ZnSe (P63mc, wurtzite, 0 K) by measurement -> band gap 2.8 eV
CdS (bulk macrocrystals) by measurement -> band gap 2.4 eV
Fe2O3 (α, hematite) by measurement -> band gap 2.2 eV
Cu2GeSe3 by measurement -> band gap 0.8 eV
Bi12O15Cl6 (n-type, approximate) by measurement -> band gap 2.5 eV
Pb0.993Eu0.007Te (interband magnetoabsorption, 1.8 K) by measurement -> band gap 0.2 eV
Sn (Fd-3m, diamond, 300 K) by measurement -> band gap 0.0 eV
InSb (context is detectors cooled to about 80 K) by measurement -> band gap 0.2 eV
YbB66 (Fm-3c, YB66 type, from temperature dependence of conductivity, electrical conductivity) by measurement -> band gap 1.3 eV
ZnSiP2 (approximate value) by measurement -> band gap 2.2 eV
WS2 (bulk, not monolayer) by measurement -> band gap 1.4 eV
InP (direct, 298 K) by measurement -> band gap 1.4 eV
ZnO (hexagonal, approximate, 300 K) by measurement -> band gap 3.2 eV
GaAs (zincblende, direct, 300 K) by measurement -> band gap 1.4 eV
TiO2 by measurement -> band gap 2.9 eV
GaSb (undoped, 300 K) by measurement -> band gap 0.7 eV